Experiments find that SiO2 (quartz, slowly varying field, in the basal plane) has a static permittivity of 4.5.